Reported measurements

When Bi (enthalpy of atomization at 298 K, 298 K) is measured, the cohesive energy is 50.1 kcal/mol. Researchers measured Ni (enthalpy of atomization at 298.15 K, 298 K) and found that its cohesive energy is 102.8 kcal/mol. When TiO2 (experimental atomization energy) is measured, the cohesive energy is 458 kcal/mol. Researchers measured HgS (four-coordinate structure) and found that its cohesive energy is 95 kcal/mol. Researchers measured CaSe and found that its cohesive energy is 185 kcal/mol. Researchers measured Ta (heat of atomization at 298 K, 298 K) and found that its cohesive energy is 186.8 kcal/mol. Researchers measured W (heat of vaporisation of the crystal) and found that its cohesive energy is 203 kcal/mol. When ZrB2 (derived from the formation enthalpy) is measured, the cohesive energy is 484.15 kcal/mol. When Pt (heat of sublimation, approximate) is measured, the cohesive energy is 127 kcal/mol. Researchers measured Tb (hcp, heat of sublimation at 25 C, 298 K) and found that its cohesive energy is 93.374 kcal/mol. When Li (heat of evaporation of the metal to atoms, as used in Born-Haber cycle) is measured, the cohesive energy is 37.07 kcal/mol. Researchers measured SrBr2 and found that its cohesive energy is 264.7 kcal/mol.